Measured properties

By experiment, one obtains for Re (298 K) a cohesive energy of 185 kcal/mol.

Measurements on Cs (0 K) yield a cohesive energy of 19 kcal/mol.

Measurements on BeBr2 (298 K) yield a cohesive energy of 208 kcal/mol.

By experiment, one obtains for Hg (solid) a cohesive energy of 15 kcal/mol.

Measurements on Ag (enthalpy of atomization at 298 K, 298 K) yield a cohesive energy of 68 kcal/mol.

Measurements on B (heat of sublimation at 25 C, 298 K) yield a cohesive energy of 141 kcal/mol.

By experiment, one obtains for W (enthalpy of atomization at 298.15 K, 298 K) a cohesive energy of 202 kcal/mol.

Measurements on Pu (enthalpy of vaporization at 298 K, 298 K) yield a cohesive energy of 82 kcal/mol.

Measurements on Mg (heat of atomization, 300 K) yield a cohesive energy of 36 kcal/mol.

Measurements on Tc (298 K) yield a cohesive energy of 158 kcal/mol.

By experiment, one obtains for Na (298 K) a cohesive energy of 26 kcal/mol.

Measurements on NaCl (Fm-3m, rock-salt) yield a cohesive energy of 153 kcal/mol.

By experiment, one obtains for K (heat of atomisation from standard state) a cohesive energy of 20 kcal/mol.

By experiment, one obtains for Pt (sublimation enthalpy at 1900 K, not extrapolated to 0 K, 1900 K) a cohesive energy of 130 kcal/mol.

By experiment, one obtains for Sb (heat of atomization, 300 K) a cohesive energy of 62 kcal/mol.

Measurements on Na (sublimation enthalpy) yield a cohesive energy of 26 kcal/mol.

By experiment, one obtains for LiH (298 K) a cohesive energy of 112 kcal/mol.

By experiment, one obtains for W (heat of sublimation, 298 K) a cohesive energy of 202 kcal/mol.

By experiment, one obtains for Re (sublimation enthalpy at 298 K, 298 K) a cohesive energy of 189 kcal/mol.

By experiment, one obtains for Tb (heat of vaporization at 0 K, 0 K) a cohesive energy of 93 kcal/mol.

Measurements on Sc (enthalpy of sublimation) yield a cohesive energy of 90 kcal/mol.

By experiment, one obtains for Ta (298 K) a cohesive energy of 185 kcal/mol.

By experiment, one obtains for MgO (enthalpy of atomisation at 298 K, 298 K) a cohesive energy of 239 kcal/mol.

By experiment, one obtains for Pb (enthalpy of atomisation at 25 C, 298 K) a cohesive energy of 46 kcal/mol.

By experiment, one obtains for Sm (enthalpy of formation of gaseous atoms at 298 K, 298 K) a cohesive energy of 49 kcal/mol.

Measurements on Po (heat of formation of gaseous atoms) yield a cohesive energy of 34 kcal/mol.

By experiment, one obtains for RbI a cohesive energy of 125 kcal/mol.

By experiment, one obtains for C (graphite, 0 K) a cohesive energy of 170 kcal/mol.

Measurements on Sn (enthalpy of atomization at 298 K, 298 K) yield a cohesive energy of 72 kcal/mol.

Measurements on Y (P63/mmc, hcp, latent heat of sublimation) yield a cohesive energy of 103 kcal/mol.

By experiment, one obtains for Se (enthalpy of atomisation at 298 K, 298 K) a cohesive energy of 54 kcal/mol.

By experiment, one obtains for Nd (sublimation enthalpy at 25 C, 298 K) a cohesive energy of 77 kcal/mol.